Experimental results

compound, source, Debye temperature [K]
"AgBr (Fm-3m, NaCl type, calorimetric)", lab-measured, 144
Fe, lab-measured, 370
"Cd (low-temperature limit where available, calorimetric)", lab-measured, 215
YNi2B2C (calorimetric), lab-measured, 533
"Rb (zero-temperature value, extrapolated from 4 K, elastic)", lab-measured, 55.31
"BP (F-43m, zincblende)", lab-measured, 1025
"Al (fit to entire heat capacity curve, calorimetric)", lab-measured, 398
Nb (calorimetric), lab-measured, 277